Q: What thermal conductivity has been measured for Al (at either 0 C or 20 C, 273 to 293 K)?
A: 226 W/(m K).

Task: give the experimental result for MgO (approximate, data scatter 20%, 756 K).
Answer: thermal conductivity 20 W/(m K)

Q: What thermal conductivity has been measured for Gd3Ga5O12 (garnet)?
A: 8 W/(m K).

Q: What thermal conductivity has been measured for LiNbO3 (R3c, congruent composition, 298 K)?
A: 3.92 W/(m K).

Task: give the experimental result for Cu (electrolytic, hard-drawn, 293 K).
Answer: thermal conductivity 389.5 W/(m K)

Task: give the experimental result for Al2O3 (ceramic, >99% pure, unirradiated, 293 K).
Answer: thermal conductivity 34 W/(m K)

Q: What thermal conductivity has been measured for Mo (673 K)?
A: 123.1 W/(m K).

Task: give the experimental result for MgCO3 (magnesite, 293 K).
Answer: thermal conductivity 5.84 W/(m K)

Q: What thermal conductivity has been measured for Cd?
A: 87.9 W/(m K).

Task: give the experimental result for CaMn0.96Mo0.04O3 (270 K).
Answer: thermal conductivity 3.4 W/(m K)

Task: give the experimental result for Re (293 K).
Answer: thermal conductivity 48.1 W/(m K)

Task: give the experimental result for LuVO4 (I41/amd, zircon type, along a).
Answer: thermal conductivity 7.96 W/(m K)